## Nb0.75Ti0.25 (polycrystal, bcc, cold-worked wire)
Experimental results
unit cell: a = 3.291 Å

## AgBr (cubic)
Experimental results
unit cell: a = 5.78 Å